Experiment gives AgNO3 (hexagonal) a melting point of 483 K. Experiment gives Re2O7 (orthorhombic) a melting point of 570 K. Experiment gives Bi a melting point of 544.4 K. Experiment gives Na3Hg2 (incongruent) a melting point of 394.2 K. Experiments find that Ge has a melting point of 1207 K. Experiment gives CuFeS2 (I-42d, chalcopyrite, contradictory reports, 1120 or 1150 K) a melting point of 1120 K. Experiments find that Hf (Im-3m, beta, bcc (A2)) has a melting point of 2500 K. Experiment gives HBr (solid) a melting point of 186.34 K. Experiments find that Sb2S3 (rhombic) has a melting point of 823.7 K. Experiments find that Cu3SbTe4 (approximate) has a melting point of 600 K. Experiment gives As (α, trigonal) a melting point of 1090 K. Experiments find that Kr (solid, at 1 atm) has a melting point of 116.55 K. Experiments find that AgAlSe2 has a melting point of 1223 K. Experiment gives In2O3 a melting point of 2183 K. Experiment gives Ti2O3 (s-B) a melting point of 2112 K. Experiment gives SbBr3 a melting point of 369.7 K. Experiment gives Y5Si3 (P63/mcm, D8_8) a melting point of 2123 K. Experiments find that H2 (solid, normal hydrogen (75% ortho), under own vapour pressure) has a melting point of 13.96 K. Experiment gives Na (approximate) a melting point of 371 K. Experiments find that SiCl4 has a melting point of 205 K. Experiments find that Ti3O5 has a melting point of 2047 K. Experiments find that Np has a melting point of 910 K. Experiments find that Gd has a melting point of 1588 K. Experiments find that SeF4 has a melting point of 263.5 K. Experiments find that AlSb (F-43m, sphalerite) has a melting point of 1330 K. Experiment gives Li a melting point of 453 K. Experiment gives H4P2O7 (form I) a melting point of 327.5 K. Experiment gives MgF2 a melting point of 1528 K. Experiments find that GeBr4 has a melting point of 299 K. Experiments find that Nd2S3 (cubic, column does not distinguish melting from decomposition) has a melting point of 2472 K. Experiments find that S (lowest-melting solid form) has a melting point of 385.8 K. Experiments find that V3B4 has a melting point of 2882 K.